Measured properties

Au (film, free-standing film, about 1 um thick) was studied experimentally, and its Young's modulus equals 57 GPa.